By experiment, one obtains for Si ((111) face, isopropyl-terminated n-Si, with Hg) a Schottky barrier for electrons of 0.93 eV. By experiment, one obtains for ZnO (with Pt, 300 K) a Schottky barrier for electrons of 0.75 eV.